| formula | electron mean free path [nm], measured |
|---|---|
| Co (273 K) | 21 |
| Cu (film, sputtered film on oxidised Si) | 11 |